| formula | formation enthalpy [kcal/mol], lab-measured |
|---|---|
| Fe3C (298 K) | 5 |
| As4O6 (octahedral crystals, 298 K) | -313.94 |
| H3PO4(H2O)0.5 (298.15 K) | -342.1 |
| Gd2(SO4)3(H2O)8 (298 K) | -1518.9 |
| BaN6 | -5.3 |
| ZnI2 (R-3m, CdCl2 type, 298 K) | -50 |
| Eu3O4 (298 K) | -543 |
| ThCl4(H2O)7 (298 K) | -805.9 |
| CrF3 | -266.1 |
| FeI2 | -23.7 |
| MnS (amorphous, precipitated, 298 K) | -47.8 |
| Al2O3(H2O)3 (298 K) | -613.7 |